{"formula": "V (700 K)", "source": "lab-measured", "thermal conductivity [W/(m K)]": 34}
{"formula": "TlBr0.42I0.58 (cubic)", "source": "lab-measured", "thermal conductivity [W/(m K)]": 0.54}
{"formula": "ZrO2 (ceramic, approximate, 673 K)", "source": "lab-measured", "thermal conductivity [W/(m K)]": 2}
{"formula": "SiC (cubic, CVD, 400 K)", "source": "lab-measured", "thermal conductivity [W/(m K)]": 121}
{"formula": "Ni (99.2% pure, 273.15 K)", "source": "lab-measured", "thermal conductivity [W/(m K)]": 67}
{"formula": "Bi2Te2.5Se0.5 (p-type)", "source": "lab-measured", "thermal conductivity [W/(m K)]": 1.2}
{"formula": "As", "source": "lab-measured", "thermal conductivity [W/(m K)]": 50}
{"formula": "SnSe (total, p-type, doped with 1.5% Na, along b, 773 K)", "source": "lab-measured", "thermal conductivity [W/(m K)]": 0.55}
{"formula": "BeO (ceramic, 1773 K)", "source": "lab-measured", "thermal conductivity [W/(m K)]": 14}
{"formula": "TiO2 (approximate value, 373 K)", "source": "lab-measured", "thermal conductivity [W/(m K)]": 6.5}
{"formula": "BeO (ceramic, 99.5% pure, 293 K)", "source": "lab-measured", "thermal conductivity [W/(m K)]": 280}
{"formula": "Gd2Zr2O7 (ceramic, 673 K)", "source": "lab-measured", "thermal conductivity [W/(m K)]": 1.8}
{"formula": "Os (polycrystal, 600 K)", "source": "lab-measured", "thermal conductivity [W/(m K)]": 87}
{"formula": "Al (Fm-3m, fcc)", "source": "lab-measured", "thermal conductivity [W/(m K)]": 226}
{"formula": "Al2O3 (R-3c, ceramic, α (corundum), 99.9% pure, 673 K)", "source": "lab-measured", "thermal conductivity [W/(m K)]": 13}
{"formula": "Nb (1366 K)", "source": "lab-measured", "thermal conductivity [W/(m K)]": 62}
{"formula": "C (polycrystal, graphite, pyrolytic graphite, as deposited below 2500 C, along c)", "source": "lab-measured", "thermal conductivity [W/(m K)]": 0.84}
{"formula": "Cr2O3 (393 K)", "source": "lab-measured", "thermal conductivity [W/(m K)]": 12}
{"formula": "S (373 K)", "source": "lab-measured", "thermal conductivity [W/(m K)]": 0.15}
{"formula": "Gd3Sc2Ga3O12 (Ia-3d, garnet, Cr and Nd co-doped)", "source": "lab-measured", "thermal conductivity [W/(m K)]": 6}
{"formula": "GdVO4 (2% Yb-doped, along c)", "source": "lab-measured", "thermal conductivity [W/(m K)]": 8.1}
{"formula": "Fe (400 K)", "source": "lab-measured", "thermal conductivity [W/(m K)]": 69}
{"formula": "Bi (polycrystal, rhombohedral, 273 K)", "source": "lab-measured", "thermal conductivity [W/(m K)]": 8.2}
{"formula": "Mo2N (approximate, 294 K)", "source": "lab-measured", "thermal conductivity [W/(m K)]": 17}